Experimental results

composition & method & heat of adsorption [kcal/mol] \\
\hline
Ni ((110) face, for CO, 298 K) & experiment & 33 \\
Co (film, initial value, falls with coverage, for O2, 298 K) & experiment & 98 \\
Ta (film, for H2, 298 K) & experiment & 45 \\
MnCl2 (zero surface coverage, for 1-pentene, 343 to 368 K) & experiment & 11 \\
C (powder, uncoated graphitized carbon, low coverage, for isopropylbenzene, 373 to 423 K) & experiment & 13.2 \\
Co (initial heat of adsorption, for CO) & experiment & 48 \\
NiO (powder, initial differential heat, finely divided oxide from hydroxide dehydrated in vacuum, for O2, 303 K) & experiment & 80 \\
Ti (for O2) & experiment & 238 \\
Si (film, evaporated film, initial heat, for O2, 298 K) & experiment & 210 \\
Pt ((111) face, for H2) & experiment & 18 \\
Fe (metal-hydrogen bond energy, relative to free H atoms, for H) & experiment & 67.6 \\
Fe (film, for CO, 273 K) & experiment & 46 \\
W ((100) face, beta2 state, for N2) & experiment & 80 \\
CoCl2 (zero surface coverage, for 1-chloropentane, 323 to 353 K) & experiment & 11.3 \\
C (powder, graphite, graphitized carbon black Sterling MTG, isosteric, zero coverage, for C5H12) & experiment & 8.9 \\
C (graphite, graphitized carbon, near zero loading, for Xe) & experiment & 3.7 \\